Plumbous iodide is a semiconductor whose bandgap is 2.32 eV. Bismuth iodide (BiI₃) is a semiconductor whose bandgap is 1.7 eV.